Values from experiment

| composition | Schottky barrier for holes [eV], experimental |
|---|---|
| Si (p-type, with Er) | 0.68 |
| Si (p-type, after 300 C heat treatment, with Al) | 0.5 |
| Hg0.7Cd0.3Te (approximate; plasma oxide layer at interface, as-deposited Au, with Au, 77 K) | 0.1 |
| SiC (P63mc, (0001) face, 6H, p-type, with Cs) | 2.28 |
| Si ((001) face, p-type, non-uniform junction, with PtSi) | 0.216 |
| SiC (P63mc, 4H, p-type, with Au, 573 K) | 1.05 |
| GaSe (with Cu) | 0.68 |